Reported measurements

Experiments find that Ni has a heat of fusion of 17.43 kJ/mol.

Experiments find that ScCl3 (rhombohedral) has a heat of fusion of 67.4 kJ/mol.

Experiments find that LaCl3 has a heat of fusion of 54 kJ/mol.

Experiments find that Ca2Fe2O5 has a heat of fusion of 151.1 kJ/mol.

Experiment gives H2S a heat of fusion of 2.395 kJ/mol.

Experiments find that CaCl2 has a heat of fusion of 28.34 kJ/mol.

Experiment gives Mn (δ) a heat of fusion of 12.909 kJ/mol.

Experiment gives Mg (hcp) a heat of fusion of 9.043 kJ/mol.